Measured properties

[measured] SrF2 (cubic, 250 K): thermal conductivity = 11 W/(m K)
[measured] C (Fd-3m, diamond, type IIa, 100 K): thermal conductivity = 10000 W/(m K)
[measured] Cd (373 K): thermal conductivity = 95 W/(m K)
[measured] LaSi2 (298 K): thermal conductivity = 13 W/(m K)
[measured] Y3Fe5O12 (along [100], 300 K): thermal conductivity = 7.4 W/(m K)
[measured] Sb (rhombohedral): thermal conductivity = 26 W/(m K)
[measured] Er (273 K): thermal conductivity = 14 W/(m K)
[measured] MgAl2O4 (spinel, natural, 298 K): thermal conductivity = 9.5 W/(m K)
[measured] Al (400 K): thermal conductivity = 239 W/(m K)
[measured] Ir (near room temperature): thermal conductivity = 147 W/(m K)
[measured] Ca0.5Yb0.5Zn2Sb2 (P-3m1, CaAl2Si2 type, 298 K): thermal conductivity = 1.3 W/(m K)
[measured] Mn (I-43m, α, 298 K): thermal conductivity = 7.8 W/(m K)
[measured] Ni (973 K): thermal conductivity = 66 W/(m K)
[measured] Al2TiO5 (ceramic, mean over range, likely microcracked ceramic, 300 to 1260 K): thermal conductivity = 2 W/(m K)
[measured] K (bcc, 294 K): thermal conductivity = 97 W/(m K)
[measured] SrF2 (cubic, 300 K): thermal conductivity = 8.3 W/(m K)
[measured] FeSi2 (Cmce, polycrystal, β, 98.0% dense, arc-melted and heat-treated, 300 K): thermal conductivity = 7.2 W/(m K)
[measured] Cu (473 K): thermal conductivity = 389 W/(m K)
[measured] Y2O3 (300 K): thermal conductivity = 14 W/(m K)
[measured] Se (amorphous, 200 K): thermal conductivity = 0.26 W/(m K)
[measured] Ge2Sb2Te5 (film, crystalline): thermal conductivity = 0.4 W/(m K)
[measured] Mg (77 K): thermal conductivity = 200 W/(m K)
[measured] (BiS)1.2(TiS2)2 (polycrystal, lattice part, in-plane direction of sintered sample, in the basal plane, 770 K): thermal conductivity = 0.3 W/(m K)
[measured] Cu2Te (polycrystal, spark plasma sintered, heavily p-type from Cu vacancies, total conductivity, 300 K): thermal conductivity = 4 W/(m K)
[measured] Mg (273 to 373 K): thermal conductivity = 154 W/(m K)
[measured] Fe (highest-purity specimen, 600 K): thermal conductivity = 55 W/(m K)
[measured] Bi (298 K): thermal conductivity = 8 W/(m K)
[measured] Au (373 K): thermal conductivity = 294 W/(m K)
[measured] Al (99.999% purity (5N), 80 K): thermal conductivity = 401 W/(m K)
[measured] Si3N4 (commercial packaging insulator): thermal conductivity = 70 W/(m K)
[measured] CaCO3 (R-3c, calcite, 194 K): thermal conductivity = 6.8 W/(m K)
[measured] Al2O3 (R-3c, ruby, Cr3+-doped laser crystal, along a): thermal conductivity = 33 W/(m K)